Values from experiment

GeBr4 | measured | melting point 26.1 °C
GaP (F-43m, zincblende, under 35 atm vapour pressure) | measured | melting point 1467 °C
Mg2Ge | measured | melting point 1100 °C
TiC (Fm-3m, rock salt) | measured | melting point 3140 °C
AgPO3 | measured | melting point 490 °C
RbAlSi2O6 (Rb-analcime, modification B, dry) | measured | melting point 1675 °C
Sr3(PO4)2 | measured | melting point 1770 °C
HfTa5C6 | measured | melting point 3920 °C
P (white (yellow) phosphorus, P4) | measured | melting point 44.1 °C
NaNO3 | measured | melting point 306.8 °C
Rb4Cu16I7Cl13 (incongruent (peritectic)) | measured | melting point 234 °C
Fe (bcc) | measured | melting point 1535 °C
Ge | measured | melting point 940 °C
Nd | measured | melting point 1018 °C
Cd(NO3)2(H2O)4 (approximate) | measured | melting point 60 °C
MgO | measured | melting point 2852 °C
PrB6 (Pm-3m, cubic, CsCl type) | measured | melting point 2610 °C
ClF5 (solid) | measured | melting point -100 °C
Tl2TeI6 | measured | melting point 426 °C
Sr2B2O5 | measured | melting point 1130 °C
Zn3P2 | measured | melting point 1160 °C
Mg2Si (congruent) | measured | melting point 1102 °C
W5Si3 (tetragonal) | measured | melting point 2320 °C
Fe2Cl6(H2O)5 (congruent, hydrate in the salt-water system) | measured | melting point 56 °C